- GaAs (film, 1e+16 carriers per cm³, MOCVD-grown GaAs, metal deposited in UHV, with Pd): Schottky barrier for electrons (measured) 0.93 eV